In the laboratory, U(PO4)(OH)(H2O) (P212121, lermontovite, calculated from X-ray cell) shows a density of 3.94 g/cm³.

In the laboratory, Pu (γ, orthorhombic, phase stable 475-590 K) shows a density of 17.19 g/cm³.

In the laboratory, BaTi0.94Zr0.06O3 (powder, cubic, X-ray density) shows a density of 6.02 g/cm³.

In the laboratory, LaCl3(H2O)7 shows a density of 2.219 g/cm³.